YbB6 has a 0.3 eV band gap.

What is the band gap of Bi2O2(BO2(OH))? It is about 2.85 eV.

For FeB4, the band gap is zero.

B2S3's band gap is 3.7 eV.

NiB is metallic, so its band gap is 0 eV.

What is the band gap of B2Ir3Th? It has none, as it is a metal.